Measured properties

When NiSO4(H2O)7 is measured, the piezoelectric coefficient d25 is -2.9 pC/N.